Laboratory data

According to lab measurements, FeF3 (onset of antiferromagnetism with weak ferromagnetism) has a Néel temperature of 364 K.

According to lab measurements, EuMnO3 has a Néel temperature of 45 K.

In the laboratory, Ca3Co2O6 (R-3c, polycrystal, rhombohedral, onset of partially disordered antiferromagnetic state) shows a Néel temperature of 25 K.